Laboratory data

| composition | magnetic anisotropy constant [MJ/m³], experimental |
|---|---|
| Fe (α, K1) | 0.05 |